Ag2SnSe3 exhibits a bandgap of around 0.81 eV. PtBiSe is metallic, so its bandgap is 0 eV.